The bandgap is 0 eV for tungsten carbide, 0 eV for Y2FeC4, 0 eV for niobium indium carbide and 0 eV for Mo2GaC.